InP (F-43m, zincblende, polaron mass, 270 K) | measured | electron mass 0.079 m_e
Si (density-of-states, 4 K) | measured | electron mass 1.1 m_e
InP (Gamma6 band edge) | measured | electron mass 0.079 m_e
CuCl (F-43m, zinc blende) | measured | electron mass 0.43 m_e
InP (F-43m, zincblende, density-of-states, 77 K) | measured | electron mass 0.077 m_e
HgTe (1.4e+18 carriers per cm³, n-type, at the Fermi level, 296 K) | measured | electron mass 0.046 m_e
Bi0.95Sb0.05 (principal mass m2, along axis 2) | measured | electron mass 0.75 m_e
SiC (3C, density-of-states, from 3C-SiC/Si heterojunction) | measured | electron mass 0.78 m_e
Cu2O (Pn-3m, cuprite, polaron mass, before polaron correction) | measured | electron mass 0.99 m_e
KCl (polaron mass, at 5 K or lower, 5 K) | measured | electron mass 0.92 m_e
InAs0.37Sb0.63 (4 K) | measured | electron mass 0.0082 m_e
InSb (direct-gap conduction band edge) | measured | electron mass 0.015 m_e
CdS (P63mc, wurtzite, in the basal plane) | measured | electron mass 0.2 m_e
GaN0.004As0.996 (film, 5.5e+18 carriers per cm³, density-of-states, at Fermi level, heavily n-type, 298 K) | measured | electron mass 0.029 m_e
Ge (4.4e+19 carriers per cm³, conductivity (optical) mass from free-carrier susceptibility, heavily doped n-type) | measured | electron mass 0.24 m_e
Hg0.838Cd0.162Te (7.1e+15 carriers per cm³, at the Fermi level, not band edge; degenerate n-type, liquid-helium temperatures) | measured | electron mass 0.0076 m_e